Nickel disulfide is a narrow-gap material whose gap is around 0.27 eV.

In4S5 is characterized by a gap of around 0.9 eV.

CdIn2Se2S2 exhibits a gap of 1.95 eV.

Tl4GeS4 has a 2.1 eV gap.